Laboratory data

Experiment gives Y (polycrystal, α, combined data, recalculated, for C, 1273 to 1733 K) an activation energy of diffusion of 272 kJ/mol. Experiment gives Ti (β, low-temperature term of two-exponential fit, for Ti, 1170 to 1800 K) an activation energy of diffusion of 125 kJ/mol.